Reported measurements

[measured] BaTiO3 (ceramic, piezoelectric ceramic): thermal conductivity = 2.5 W/(m K)
[measured] TiB2 (ceramic, 1273 K): thermal conductivity = 78.1 W/(m K)
[measured] AgBr (298 K): thermal conductivity = 0.9 W/(m K)
[measured] HfN0.92 (ceramic, 1073 K): thermal conductivity = 22 W/(m K)
[measured] AlN (ceramic, 200 W/mK grade): thermal conductivity = 200 W/(m K)
[measured] SiO2 (amorphous, 1273 K): thermal conductivity = 3 W/(m K)
[measured] Al2O3 (ceramic, hot-pressed, 298 K): thermal conductivity = 36 W/(m K)
[measured] SiO2 (amorphous, fused silica, 100 K): thermal conductivity = 0.692 W/(m K)